Laboratory data

| compound | isomer shift [mm/s], measured |
|---|---|
| SnF2 (orthorhombic, against alpha-Sn, for Sn, 80 K) | 1.2 |
| CsAu (Pm-3m, CsCl type, relative to 197Pt in Pt foil source, for Au, 4.2 K) | 7 |
| FePO4(H2O)2 (phosphosiderite, Fe3+, doublet of 41% area, relative to room-temperature alpha-Fe, for Fe) | 0.43 |
| XeF2 (solid, 129Xe, relative to elemental Xe absorber, for Xe) | 0.1 |
| Pr2Fe17 (weighted average over sites, relative to room-temperature alpha-Fe, for Fe, 85 K) | 0.049 |
| FeSi2 (α, relative to alpha-Fe; doublet with 0.73 mm/s splitting, for Fe) | 0.26 |
| Fe1.875Cr0.125O3 (α (haematite), relative to natural iron, sextet, for Fe, 300 K) | 0.32 |
| La0.5Sr0.5FeO3 (perovskite, relative to Fe foil, average Fe3.5+, for Fe, 300 K) | 0.19 |